In the laboratory, Na0.74Ag1.26BaSnS4 (tetragonal) shows a density of 4.4 g/cm³.
In the laboratory, K2.35Cu0.825(Cu3O)2(PO4)4 (P21/c, X-ray density) shows a density of 3.9 g/cm³.
According to lab measurements, Y2.8Ca0.2Fe4.8Zr0.2O12 (ceramic, garnet, low-porosity sintered material) has a density of 5.1 g/cm³.
According to lab measurements, Cr3C2 (D5_10 type) has a density of 6.7 g/cm³.
In the laboratory, Fe (whiskers) shows a density of 7.8 g/cm³.
According to lab measurements, Sn2Se6(N2H4)3(N2H5)4 (triclinic, calculated from X-ray cell) has a density of 2.6 g/cm³.
In the laboratory, Al (293 K) shows a density of 2.7 g/cm³.
In the laboratory, K6(UO2)(B16O24(OH)8)(H2O)12 (190 K) shows a density of 2.4 g/cm³.
In the laboratory, Mo (bcc, X-ray density, mean of several determinations) shows a density of 10 g/cm³.
In the laboratory, WO2Cl2 (Immm) shows a density of 4.6 g/cm³.
According to lab measurements, Os2B3 (hexagonal, theoretical density) has a density of 14 g/cm³.
According to lab measurements, SrTiO3 (Pm-3m, powder, cubic perovskite, X-ray density, powder annealed at 1300 C) has a density of 5.1 g/cm³.
In the laboratory, AgCuSe (orthorhombic, phase coexisting with Cu2Se in Ag0.4Cu1.6Se crystal, 373 K) shows a density of 7.9 g/cm³.
According to lab measurements, C (P63/mmc, graphite, pseudo-crystal pyrolytic graphite) has a density of 2.2 g/cm³.
According to lab measurements, HgSe (F-43m, zinc blende) has a density of 8.3 g/cm³.
According to lab measurements, Fe3C (Pnma, cementite) has a density of 7.7 g/cm³.